- YBa2Cu3O7 (oxygen deficient): unit cell (lab-measured) a = 3.83 Å, b = 3.89 Å, c = 11.7 Å
- O2 (α-O, below 23 K): unit cell (lab-measured) a = 5.4 Å, b = 3.43 Å, c = 5.09 Å
- FeO(OH) (lepidocrocite (γ), Amam setting, 298 K): unit cell (lab-measured) a = 3.87 Å, c = 3.07 Å
- Os (P63/mmc, hcp): unit cell (lab-measured) a = 2.73 Å, c = 4.32 Å
- Li2U6O19 (orthorhombic): unit cell (lab-measured) a = 6.7 Å, b = 4.01 Å, c = 4.15 Å
- Cs10(H2O)18Mn4S(SnS4)4 (triclinic): unit cell (lab-measured) a = 13.19 Å, b = 14.94 Å, c = 17.71 Å
- ZnO (P63mc, film, wurtzite, as-deposited ion-beam film on quartz glass, strained): unit cell (lab-measured) a = 3.33 Å, c = 5.36 Å
- AgBiS2 (room-temperature phase, hexagonal, 298 K): unit cell (lab-measured) a = 4.07 Å, c = 19.06 Å
- Sr(Sr0.5Re0.5)O3 (perovskite type, tetragonal): unit cell (lab-measured) a = 8.41 Å, c = 8.13 Å
- NaSbSe2 (Fm-3m, β, NaCl type, high-temperature modification): unit cell (lab-measured) a = 5.96 Å
- PbFe0.5Ta0.5O3 (perovskite, 298 K): unit cell (lab-measured) a = 4.01 Å
- Cr2Al (I4/mmm, C11): unit cell (lab-measured) a = 3 Å, c = 8.63 Å
- CuInS2 (I-42d, chalcopyrite, 300 K): unit cell (lab-measured) a = 5.52 Å
- TeO2 (tellurite): unit cell (lab-measured) a = 5.61 Å, b = 12.03 Å, c = 5.46 Å
- LaNi3.55Co0.75Mn0.4Al0.3: unit cell (lab-measured) c = 4.03 Å
- Nd0.5Ca0.5Mn0.9Ga0.1O3 (powder, orthorhombic perovskite, 298 K): unit cell (lab-measured) a = 5.4 Å, b = 7.6 Å, c = 5.38 Å
- Sr(Cu0.5W0.5)O3 (tetragonal): unit cell (lab-measured) a = 7.66 Å, c = 8.4 Å
- Fe0.04V0.96H0.18 (bcc): unit cell (lab-measured) a = 3.02 Å
- DyBa2Cu3O6.28 (tetragonal): unit cell (lab-measured) a = 3.87 Å, c = 11.78 Å
- CuYb5Pb3Se11 (orthorhombic): unit cell (lab-measured) a = 4.05 Å, b = 13.4 Å
- CuI (F-43m, powder, γ, zincblende, 298 K): unit cell (lab-measured) a = 6.03 Å
- K3BAs2 (monoclinic): unit cell (lab-measured) b = 9.09 Å
- CoPt3O6 (powder, orthorhombic): unit cell (lab-measured) a = 9.93 Å, b = 7.08 Å, c = 6.23 Å
- RbH3(SeO3)2 (phase I, orthorhombic, 298 K): unit cell (lab-measured) a = 5.92 Å, b = 17.95 Å, c = 6.25 Å
- NH4Cl (rock salt): unit cell (lab-measured) a = 6.54 Å
- NiSn (P63/mmc, NiAs type): unit cell (lab-measured) a = 4.05 Å, c = 5.12 Å
- NdVO4 (I41/amd, zircon): unit cell (lab-measured) a = 7.33 Å, c = 6.44 Å
- Al5.65Si0.35O9.18 (mullite, sample annealed at 1000 C, orthorhombic): unit cell (lab-measured) a = 7.76 Å, b = 7.59 Å, c = 2.92 Å
- LiCo0.5Ti0.5O2 (Fm-3m, disordered NaCl type): unit cell (lab-measured) a = 4.17 Å
- Cs2CrF6 (cubic): unit cell (lab-measured) a = 9 Å
- PrCo4B (P6/mmm, CeCo4B type, 298 K): unit cell (lab-measured) c = 6.88 Å
- NaMn3V4O12 (Im-3, cubic AA'3B4O12-type perovskite): unit cell (lab-measured) a = 7.36 Å